Laboratory data

MgO (film, antireflective coating) was studied experimentally, and its refractive index equals 1.74. As measured, SrClF (at 589 nm, along c) is found to have a refractive index of 1.627.